Reported measurements

formula	monoclinic angle β (experimental) [°]
InTaO4 (powder, monoclinic wolframite-type)	91.373